Measured properties

In the laboratory, CsIO3 (E2_1 (perovskite type), listed as cubic) shows a unit cell of a = 4.67 Å.